Laboratory data

Experiment gives Ba14CaN6Na14 (Fm-3m, 293 K) a unit cell of a = 17.895 Å. Experiments find that PdO (powder, tetragonal, secondary phase in LaFe0.65Co0.3Pd0.05O3 catalyst) has a unit cell of a = 3.028 Å, c = 5.348 Å. Experiment gives Mg2NiH4 (high-temperature cubic, 553 K) a unit cell of a = 6.507 Å. Experiments find that RbClO3 (R3m, KBrO3 type) has a unit cell of a = 6.092 Å, c = 8.173 Å. Experiment gives HoMnO3 (orthorhombic, prepared at high pressure) a unit cell of b = 5.84 Å. Experiment gives YMo6Se8 (R-3, rhombohedral, hexagonal axes) a unit cell of a = 9.43 Å, c = 11.78 Å. Experiment gives CsCuCl3 (P63/mmc, α, 430 K) a unit cell of a = 7.212 Å, c = 6.141 Å. Experiment gives LiZnSbO4 (Fd-3m, spinel) a unit cell of a = 8.55 Å. Experiment gives Yb3S4 (orthorhombic Yb3S4 type) a unit cell of a = 12.82 Å, b = 12.95 Å, c = 3.82 Å. Experiment gives Sr0.32Co4Sb12 (Im-3, polycrystal, skutterudite) a unit cell of a = 9.079 Å. Experiments find that Nb0.71Ge0.29 (Pm-3n, β-W, arc-cast, fast quenched) has a unit cell of a = 5.149 Å. Experiments find that Ac (fcc, 298 K) has a unit cell of a = 5.311 Å. Experiment gives CoSe (P63/mmc, NiAs type) a unit cell of a = 3.59 Å, c = 5.27 Å. Experiment gives Gd6Fe23 (Fm-3m, Th6Mn23 type) a unit cell of a = 12.13 Å. Experiments find that MgCaAl(PO4)2(OH)(H2O)4 (overite, orthorhombic) has a unit cell of c = 7.107 Å. Experiment gives BaFe7O11 (R-3m, Y-type hexagonal ferrite) a unit cell of a = 5.88 Å, c = 43.6 Å.